{"formula": "Fe (Im-3m, α, for N, 773 K)", "source": "experimental", "diffusion coefficient [cm²/s]": 3.6e-08}
{"formula": "Fe (Im-3m, α, for C, 573 K)", "source": "experimental", "diffusion coefficient [cm²/s]": 4.3e-10}
{"formula": "Ti (P63/mmc, α, hexagonal close-packed, for Al, along c, 1073 K)", "source": "experimental", "diffusion coefficient [cm²/s]": 5.02e-15}
{"formula": "TiFe2 (intrinsic diffusion coefficient in couple, for Ti, 1323 K)", "source": "experimental", "diffusion coefficient [cm²/s]": 1.24e-12}
{"formula": "Ti0.8343Zr0.1657 (bcc, impurity diffusion, for Mo, 1373 K)", "source": "experimental", "diffusion coefficient [cm²/s]": 5.07e-09}
{"formula": "Fe (Im-3m, α, dilute solid solution, for Mo, 1073 K)", "source": "experimental", "diffusion coefficient [cm²/s]": 7e-12}
{"formula": "Si3N4 (amorphous, film, for Ga, 1373 K)", "source": "experimental", "diffusion coefficient [cm²/s]": 5e-17}
{"formula": "Fe (Im-3m, α, dilute solid solution, for N, 1073 K)", "source": "experimental", "diffusion coefficient [cm²/s]": 1.3e-06}